Laboratory data

composition, source, static permittivity
"KCl (Fm-3m, cubic, at 1 MHz)", measured, 4.68
"NaNO2 (at 100 kHz, approximate, along polar axis, along c, 123 K)", measured, 6
S (along a), measured, 3.6
"KAl2(AlSi3O10)(OH)2 (muscovite, clear mica, 298 K)", measured, 7.3
"LiNa3MoO4(H2O)6 (at 1 kHz, along c, 298 K)", measured, 5.3
"Bi1.5Zn0.5Ti1.5Nb0.5O7 (Fd-3m, ceramic, cubic pyrochlore)", measured, 210
"La0.09Zr0.91O2 (film, at 100 Hz, strong dielectric relaxation, annealed at 900 C, oxygen slightly deficient)", measured, 39
"Pb(Yb0.5Nb0.5)0.55Ti0.45O3 (poled, free (constant stress), along [001])", measured, 2000
"GaTe (monoclinic, along c)", measured, 10.58
"LiNbO3 (unclamped, congruent, 1.5 mol% ZrO2, along c, 298 K)", measured, 33.3
"CaSO4(H2O)2 (component eps33, 298 K)", measured, 10.3
"Sr4NaSb3O12 (cubic, at 1 MHz)", measured, 8.36